Experimental results

In the laboratory, Cu1.8Mo6S8 (polycrystal) shows a superconducting temperature of 10.2 K.
In the laboratory, C4KHg (first-stage graphite intercalation compound, predominantly (2x2)R0 in-plane order) shows a superconducting temperature of 1.56 K.